Laboratory data

composition, source, saturation moment per atom [μB]
Ho3Fe5O12 (0 K), measured, 0.76
Co2CrAl (at 4.2 or 5 K), measured, 0.388
URhGe, measured, 0.13
"HoMn2 (P63/mmc, C14 hexagonal Laves, net of Ho and Mn sublattices, 4 K)", measured, 2.5